Task: give the experimental result for RbBr (298 K).
Answer: heat capacity 13 cal/(mol K)

Q: What heat capacity has been measured for P (α, white, 298 K)?
A: 5.7 cal/(mol K).

Q: What heat capacity has been measured for OsO4 (298 K)?
A: 19 cal/(mol K).

Q: What heat capacity has been measured for CrSb (298 K)?
A: 13 cal/(mol K).

Task: give the experimental result for Mg (constant pressure, 293 K).
Answer: heat capacity 6 cal/(mol K)

Task: give the experimental result for Fe0.947O (wustite, 298 K).
Answer: heat capacity 12 cal/(mol K)

Q: What heat capacity has been measured for Nd (dhcp, 298 K)?
A: 6.6 cal/(mol K).

Q: What heat capacity has been measured for Au (mean between 0 and 100 C, 273 to 373 K)?
A: 6.1 cal/(mol K).

Task: give the experimental result for K2SO4 (II, 298 K).
Answer: heat capacity 31 cal/(mol K)

Task: give the experimental result for NiF2 (298 K).
Answer: heat capacity 15 cal/(mol K)

Q: What heat capacity has been measured for Tb (273 K)?
A: 6.5 cal/(mol K).

Task: give the experimental result for As (R-3m, gray, 298 K).
Answer: heat capacity 6 cal/(mol K)

Q: What heat capacity has been measured for PbF2 (273 to 307 K)?
A: 18 cal/(mol K).

Task: give the experimental result for PtS (298 K).
Answer: heat capacity 10 cal/(mol K)

Task: give the experimental result for Au (constant pressure, 293 K).
Answer: heat capacity 6.2 cal/(mol K)

Q: What heat capacity has been measured for Sc (P63/mmc, close-packed hexagonal)?
A: 6.1 cal/(mol K).

Q: What heat capacity has been measured for Dy (298 K)?
A: 6.7 cal/(mol K).

Task: give the experimental result for KHF2 (298 K).
Answer: heat capacity 18 cal/(mol K)

Task: give the experimental result for BeF2 (α, 298 K).
Answer: heat capacity 12 cal/(mol K)

Q: What heat capacity has been measured for PbBr2 (298 K)?
A: 19 cal/(mol K).

Task: give the experimental result for NbCr2 (298 K).
Answer: heat capacity 17 cal/(mol K)

Task: give the experimental result for Sn (Fd-3m, grey tin, 283.7 K).
Answer: heat capacity 6.1 cal/(mol K)

Task: give the experimental result for Na2CrO4 (298 K).
Answer: heat capacity 34 cal/(mol K)

Q: What heat capacity has been measured for ErCl3(H2O)6 (298 K)?
A: 82 cal/(mol K).